Measured properties

Task: give the experimental result for PbSe (Fm-3m, clausthalite, calculated from cell).
Answer: density 8.28 g/cm³

Q: What density has been measured for Te4O9 (R-3)?
A: 5.9 g/cm³.

Q: What density has been measured for I2 (listed as specific gravity)?
A: 4.93 g/cm³.

Task: give the experimental result for Sn (grey (diamond structure)).
Answer: density 5.7 g/cm³

Task: give the experimental result for FeCl2 (R-3m, lawrencite).
Answer: density 3.16 g/cm³

Q: What density has been measured for FeAl2O4 (cubic, theoretical (full) density)?
A: 4.35 g/cm³.

Task: give the experimental result for LaGe2 (I41/amd, α-ThSi2 type).
Answer: density 7.059 g/cm³

Task: give the experimental result for CdLa2Se4 (I-43d, Th3P4 type).
Answer: density 6.58 g/cm³

Q: What density has been measured for BaH4(PO2)2 (powder)?
A: 2.9 g/cm³.

Q: What density has been measured for Na4Ge2Se6(H2O)16 (monoclinic, calculated from X-ray cell)?
A: 2.33 g/cm³.

Task: give the experimental result for K2Mg(SO4)2(H2O)6 (P21/c, picromerite, specific gravity).
Answer: density 2.028 g/cm³

Task: give the experimental result for Cs4Sn2Te7 (monoclinic, directly measured).
Answer: density 4.62 g/cm³

Task: give the experimental result for BiFeO3 (R3c, powder, rhombohedral R3c, X-ray density).
Answer: density 8.33 g/cm³

Q: What density has been measured for MgAl2O4 (spinel, 298 K)?
A: 3.6 g/cm³.

Q: What density has been measured for Sb2S2O (C2/m, kermesite, calculated from X-ray cell)?
A: 4.69 g/cm³.

Q: What density has been measured for Cr2O3?
A: 5.25 g/cm³.

Q: What density has been measured for Sb (initial density of shock-compression sample)?
A: 6.69 g/cm³.

Q: What density has been measured for Sr (Fm-3m, fcc, uncertain, 298 K)?
A: 2.58 g/cm³.

Task: give the experimental result for SrTiO3 (Pm-3m, powder, cubic perovskite, X-ray density, powder annealed at 1200 C).
Answer: density 5.115 g/cm³

Q: What density has been measured for MgSiO3 (perovskite, 298 K)?
A: 4.108 g/cm³.

Q: What density has been measured for As2O3 (arsenolite)?
A: 3.89 g/cm³.

Q: What density has been measured for SiC (specific gravity, approximate, all polytypes)?
A: 3.21 g/cm³.

Task: give the experimental result for Ag0.778Pd0.222 (22 wt% Pd).
Answer: density 10.79 g/cm³

Task: give the experimental result for KMg3AlSi3O10(OH)2 (phlogopite).
Answer: density 2.83 g/cm³

Task: give the experimental result for GeI4 (cubic).
Answer: density 4.32 g/cm³

Q: What density has been measured for Al2SiO5 (Pnnm, andalusite, printed as specific gravity)?
A: 3.15 g/cm³.

Task: give the experimental result for Pa (bct).
Answer: density 15.4 g/cm³

Q: What density has been measured for MgNH4Cl3(H2O)6 (given as specific gravity)?
A: 1.456 g/cm³.

Task: give the experimental result for MnMoO4 (α).
Answer: density 4.02 g/cm³

Q: What density has been measured for S (alpha (rhombic))?
A: 2.07 g/cm³.

Q: What density has been measured for SiO2 (β-quartz, low-temperature trigonal form, stable below 573 C, 293 K)?
A: 2.651 g/cm³.

Task: give the experimental result for B4C (trigonal).
Answer: density 2.52 g/cm³